Values from experiment

| composition | refractive index, experimental |
|---|---|
| LiYF4 (Nd-doped laser crystal, in the basal plane) | 1.4481 |
| CaMg0.931Ti0.069Al0.137Si1.863O6 (at 589 nm, clinopyroxene, least principal value) | 1.678 |
| (NH4)2Cd(SO4)2(H2O)6 (at 589 nm, least principal value) | 1.4847 |
| Se (amorphous, infrared, 1-5 um) | 2.45 |
| Mg(NH4)(PO4)(H2O)6 (at 589 nm, struvite, greatest principal value) | 1.504 |
| KPO3 (at 589 nm, along c) | 1.483 |
| CaF2 (at 5300 nm) | 1.395 |
| Hf (at 124 nm, in the basal plane) | 1.32 |
| RbMnF3 (at 589 nm) | 1.478 |
| B2O3 (amorphous, glass) | 1.48 |
| Pb2CO3Cl2 (P4/mbm, at 589 nm, phosgenite, along c) | 2.1446 |
| NH4F (at 589 nm, solid, hexagonal) | 1.315 |